## C (P63/mmc, graphite, along c)
Lab-measured results
Debye temperature: 950 K

## Nd (α, elastic, 0 K)
Lab-measured results
Debye temperature: 163 K

## Fe (from low-temperature T^3 heat capacity, calorimetric)
Lab-measured results
Debye temperature: 464 K

## LaCoO3
Lab-measured results
Debye temperature: 480 K